| formula | thermal conductivity [W/(m K)], experimental |
|---|---|
| (La0.14Ce0.14Pr0.14Nd0.14Sm0.14Eu0.14Gd0.14)2(Sn0.33Hf0.33Zr0.33)2O7 | 2.02 |
| SiC (abrasive grain) | 90 |
| CaO (ceramic, 373 K) | 14 |
| Ni (film, electrodeposited coating) | 94 |
| U3Si2 (P4/mbm, tetragonal, 1073 K) | 25 |
| Ta | 54.7 |
| Ti4AlN2.9 (298 K) | 12 |
| Al2O3 (R-3c, ceramic, α (corundum), 99.5% Al2O3 ceramic, 293 K) | 29.2 |
| U (polycrystal, 400 K) | 29.6 |
| C (Fd-3m, diamond, type IIa, 100 K) | 9800 |
| BeAl2O4 (alexandrite, Cr-doped laser rod) | 23 |
| SiC (ceramic, 1273 K) | 53.498 |
| C (graphite, pyrolytic, in the basal plane, 800 K) | 667 |
| SiC (CVD material) | 175 |
| Mo (1400 K) | 100 |
| MgSO4(H2O)7 (273 K) | 2.41 |
| Si (film, single-crystal SOI layer, 3 um thick, B-doped 1.0e19 cm-3, 300 K) | 107 |
| Fe | 68.6 |
| Mg (hcp) | 153 |
| Cu (highest-purity specimen, 1200 K) | 342 |
| Al2O3 (ceramic, 99% alumina, sintered, not fully dense, 1073 K) | 6.28 |
| TiO2 (ceramic, 0% porosity, 873 K) | 3.3 |
| SiO2 (amorphous, fused silica, 293 K) | 1.39 |
| NbC (cubic, 293 K) | 14 |